Values from experiment

By experiment, one obtains for KI (Fm-3m, NaCl type) a zone-centre TO phonon of 2.94 THz. By experiment, one obtains for ZnO (298 K) a zone-centre TO phonon of 12.4 THz. Measurements on MgO yield a zone-centre TO phonon of 12.05 THz. By experiment, one obtains for GaSb (at helium temperature, 4 K) a zone-centre TO phonon of 6.91 THz. Measurements on Ge (Fd-3m, diamond, degenerate LO/TO mode, 300 K) yield a zone-centre TO phonon of 9.02 THz. By experiment, one obtains for SrO (Fm-3m, NaCl type) a zone-centre TO phonon of 6.35 THz. By experiment, one obtains for Si (degenerate LO and TO at zone centre) a zone-centre TO phonon of 15.53 THz.